Laboratory data

Pb2(UO2)3O2(PO4)2(H2O)5 (dumontite) | measured | monoclinic angle β 109.03 °
Cu2(UO2)2V2O8(OH)2(H2O)6 (sengierite) | measured | monoclinic angle β 103.42 °
Ca5Si6O16(OH)2 (clinotobermorite 9 A, monoclinic subcell, A2/m setting) | measured | monoclinic angle β 92.8 °
Fe2P4O12 (Cu2P4O12 type cyclotetraphosphate) | measured | monoclinic angle β 118.76 °